Experimental results

[experimental] Pb2SiO4: melting point = 746 °C
[experimental] CuBr (α): melting point = 491 °C
[experimental] Pb9Sb22S42 (zinkenite, hexagonal, incongruent): melting point = 590 °C
[experimental] CaI2: melting point = 788 °C